formula & method & resistivity [μΩ cm] \\
\hline
KC8 (dc conductivity, in the basal plane) & experiment & 9.09 \\
Fe40Ni38Mo4B18 (amorphous) & experiment & 138 \\
Cu0.53Ni0.47 (composition converted from weight percent) & experiment & 49.87 \\
Zr (P63/mmc, hcp, 373 K) & experiment & 59 \\
ZrC (cubic face-centered) & experiment & 50 \\
Fe0.512Ni0.488 (50 wt% Ni, soft magnetic alloy) & experiment & 45 \\
Hf (ideal, residual resistivity subtracted, 160 K) & experiment & 14.5 \\
Cu0.804Zn0.196 (0% cold work) & experiment & 5.08 \\
Pb (293 K) & experiment & 20.5 \\
CrB (298 K) & experiment & 46 \\
Ir (fcc, 273 K) & experiment & 5.3 \\
Fe0.311Ni0.689 (300 K) & experiment & 17.7 \\
Fe (residual resistivity subtracted, 100 K) & experiment & 1.2 \\
YBa2Cu3O7 (film, approximate, mixed a- and c-axis textured film on (100) SrTiO3, 298 K) & experiment & 600 \\
CoFeNiPd (Fm-3m, polycrystal, fcc, annealed at 800 C for 4 days) & experiment & 8.1 \\
Pb (273 K) & experiment & 18.8 \\
Dy (P63/mmc, hcp, 295 K) & experiment & 90.9 \\
TiC (face-centred cubic, 298 K) & experiment & 68 \\
Fe6Co94 & experiment & 16 \\
Cu0.890Al0.110 (5 wt% Al, 293 K) & experiment & 9.61 \\
Lu (P63/mmc, A3 (hP2), along c, 298 K) & experiment & 34.7 \\
Be (100 K) & experiment & 0.09 \\
Dy (along a, 298 K) & experiment & 98.2 \\
Ag0.99Pd0.01 & experiment & 2.18 \\
Zn (P63/mmc, hcp, 293 K) & experiment & 5.92 \\
Mg (along a, 293 K) & experiment & 4.53 \\
Ta2N (hexagonal) & experiment & 263 \\
Mg (99.8% purity, 293 K) & experiment & 4.46 \\
CoSi (film, typical value for thermally formed silicide) & experiment & 150 \\
Cu0.7Zn0.3 (70-30 brass, 293 K) & experiment & 6.2 \\
Os (ideal, residual resistivity subtracted, 295 K) & experiment & 9.13 \\
Nb2C (hcp, 298 K) & experiment & 65 \\